Task: give the experimental result for Si (Si(100) substrate, indentation modulus, along [100]).
Answer: Young's modulus 133 GPa

Task: give the experimental result for Ta (296.4 K).
Answer: Young's modulus 171 GPa

Task: give the experimental result for Be (polycrystal, commercially pure grade, up to 1.5% BeO).
Answer: Young's modulus 303 GPa

Q: What Young's modulus has been measured for Fe (polycrystal, 293 K)?
A: 213 GPa.

Q: What Young's modulus has been measured for Mg2B2O5 (whiskers, presumably along whisker axis)?
A: 265 GPa.

Q: What Young's modulus has been measured for Cu (polycrystal, cold-drawn, approximate value, 298 K)?
A: 123 GPa.

Q: What Young's modulus has been measured for Ru (hcp)?
A: 440 GPa.

Q: What Young's modulus has been measured for Pt (annealed)?
A: 172 GPa.

Task: give the experimental result for Cu (along [100]).
Answer: Young's modulus 66 GPa

Task: give the experimental result for Al2O3 (ceramic, 99.9% purity, 293 K).
Answer: Young's modulus 386 GPa

Task: give the experimental result for Zn.
Answer: Young's modulus 98 GPa

Q: What Young's modulus has been measured for Be?
A: 305 GPa.

Q: What Young's modulus has been measured for Al?
A: 70 GPa.

Q: What Young's modulus has been measured for Al2O3 (ceramic, sintered, density 3.85 g/cm3, 293 K)?
A: 370 GPa.

Q: What Young's modulus has been measured for Si3N4 (bulk)?
A: 310 GPa.

Q: What Young's modulus has been measured for CdTe (bulk sample)?
A: 41 GPa.

Q: What Young's modulus has been measured for Fe (polycrystal, textured recrystallized wire, cut parallel to zone-melting direction, approximate)?
A: 228 GPa.